Researchers measured UAl4 (body-centered orthorhombic, for U-Al) and found that its bond length is 3.02 Å.

Researchers measured MnK2(SO4)2(H2O)4 (manganese-leonite, Mn(1) site, to sulfate O, for Mn-O) and found that its bond length is 2.109 Å.

When KCu(CN)2 (P21/c, one of two inequivalent cyanide groups, for C-N) is measured, the bond length is 1.13 Å.

Researchers measured BiFeO3 (R3c, rhombohedral perovskite, for Bi-O) and found that its bond length is 2.271 Å.

Researchers measured Ba(ClO3)2(H2O) (water O-H, for O-H) and found that its bond length is 0.958 Å.

When SrPd3O4 (Pm-3n, powder, NaxPt3O4 type, for Sr-O) is measured, the bond length is 2.523 Å.

Researchers measured BaMnF4 (Cmc21, shortest of several Mn-F distances, for Mn-F, 298 K) and found that its bond length is 2.037 Å.

Researchers measured Ce (for Ce-Ce) and found that its bond length is 3.64 Å.

Researchers measured EuLuCuTe3 (Cmcm, average over coordination polyhedron, for Eu-Te) and found that its bond length is 3.332 Å.

Researchers measured Mg2Sn (Fm-3m, fluorite type, for Mg-Sn) and found that its bond length is 2.93 Å.

Researchers measured CuH2(UO2)2(SiO4)2(H2O)5 (jachimovite, shortest bond, in uranyl group, for U-O) and found that its bond length is 1.87 Å.

When CrF2 (P21/c, CuF2 type, monoclinic, shortest of three distances in distorted octahedron, for Cr-F) is measured, the bond length is 1.98 Å.

When FeF2 (P42/mnm, rutile, two shorter bonds, other four 212 pm, for Fe-F) is measured, the bond length is 1.99 Å.

Researchers measured U2AlCu3 (P63/mmc, MgZn2 type, for U-Cu) and found that its bond length is 2.743 Å.

When EuNbO3 (Pm-3m, cubic perovskite, for Nb-O) is measured, the bond length is 2.014 Å.

Researchers measured Rb (cI2, for Rb-Rb, 298 K) and found that its bond length is 4.939 Å.

Researchers measured Zn(NH3)4B8H8 (P42/nmc, for Zn-N) and found that its bond length is 2.05 Å.

Researchers measured BaTiO3 (Ti-O2 bond, for Ti-O) and found that its bond length is 2.003 Å.

Researchers measured K3N(SO3)3(H2O)2 (Pnma, shorter S-O bonds, for S-O) and found that its bond length is 1.42 Å.

Researchers measured RbSbBrF3 (P-1, triclinic, for Sb-F) and found that its bond length is 1.91 Å.

Researchers measured Zn4Sb3 (β, shorter of alternating distances in Sb2 chains, for Sb-Sb) and found that its bond length is 2.82 Å.

Researchers measured CsBr (Pm-3m, CsCl type, 8-coordinated Cs, for Cs-Br, 298 K) and found that its bond length is 3.72 Å.

When EuCo2P2 (I4/mmm, ThCr2Si2 type, for Co-Co) is measured, the bond length is 2.66 Å.

Researchers measured LiSi (I41/a, for Li-Si) and found that its bond length is 2.609 Å.

When Mg2SiO4 (Pnma, forsterite, Si-O2, for Si-O) is measured, the bond length is 1.64 Å.

Researchers measured Ga2S3 (α, defect ZnS type, for Ga-S) and found that its bond length is 2.244 Å.

Researchers measured EuF3 (orthorhombic, shortest of several, for Eu-F) and found that its bond length is 2.274 Å.

Researchers measured BaB4O7 (mean over BO4 tetrahedra, for B-O) and found that its bond length is 1.473 Å.

When LiAs (for As-As) is measured, the bond length is 2.47 Å.

When Rb2MnCl6 (Fm-3m, K2PtCl6 type, for Mn-Cl) is measured, the bond length is 2.282 Å.

Researchers measured K2OsO2(OH)4 (Os-OH distance, trans isomer, for Os-O) and found that its bond length is 2.03 Å.

Researchers measured H2O (ordinary ice, tridymite-like, short O-H distance, for O-H) and found that its bond length is 1.01 Å.